Values from experiment

composition & method & unit cell \\
\hline
Pr7O6(BO3)(PO4)2 (monoclinic) & experiment & a = 6.88 Å \\
Lu2Ru3Si5 (P4/mnc, Sc2Fe3Si5 type) & experiment & a = 10.62 Å, c = 5.54 Å \\
YBa2Cu3O7 & experiment & a = 3.82 Å, b = 3.89 Å, c = 11.67 Å \\
NaAlSi3O8 (high albite (analbite), 298 K) & experiment & a = 8.16 Å, b = 12.87 Å, c = 7.11 Å \\
N2 (P63/mmc, β (hcp), 45 K) & experiment & a = 4.05 Å, c = 6.68 Å \\
AsPdSe (Pa-3, pyrite) & experiment & a = 6.09 Å \\
KCrO2 (powder, rhombohedral) & experiment & a = 3.02 Å, c = 17.76 Å \\
Zn(H3O)PO4 (P63) & experiment & a = 10.69 Å, c = 8.71 Å \\
GaN (300 K) & experiment & a = 3.19 Å \\
Pu (δ, fcc, 593 K) & experiment & a = 4.64 Å \\
Mn0.756Ga0.244 (fcc, quenched from 850 °C, 298 K) & experiment & a = 3.75 Å \\
Zn0.6Cu0.4Ga0.4S1.4 (F-43m, sphalerite, solid solution with 40 mol% CuGaS2) & experiment & a = 5.34 Å \\
Mg2Al2SiO6(OH)2 (HAPY, ideal formula, Mg:Al:Si close to 2:2:1) & experiment & a = 9.88 Å, b = 11.7 Å, c = 5.11 Å \\
YBa2Cu3O7 (nominal O7) & experiment & c = 11.71 Å \\
Ce0.2La0.8Co5 (degassed, hydrogen removed) & experiment & a = 5.04 Å, c = 3.97 Å \\
Ca(Ni0.5Re0.5)O3 (orthorhombic perovskite) & experiment & a = 5.45 Å, b = 7.67 Å, c = 5.55 Å \\